Experiment gives SrLa4(SiO4)3O (P63/m, Nd-doped laser crystal, in the basal plane) a refractive index of 1.792.
Experiment gives CdS (at 1150 nm, hexagonal 6mm, in the basal plane) a refractive index of 2.32.
Experiment gives CaMgSiO4 (Pnma, at 589 nm, monticellite, middle principal value) a refractive index of 1.646.
Experiments find that C (at 230 nm, diamond) has a refractive index of 2.7.
Experiment gives Al (at 563.5 nm) a refractive index of 1.018.
Experiments find that H3BO3 (at 589 nm, triclinic, greatest principal value, 298 K) has a refractive index of 1.462.
Experiments find that NH4NO3 (Pmmn, at 588 nm, orthorhombic, stable -18 to 32 C, middle principal value) has a refractive index of 1.611.
Experiment gives ZrSiO4 (I41/amd, at 589.3 nm, zircon, approximate, varies between samples, in the basal plane) a refractive index of 1.923.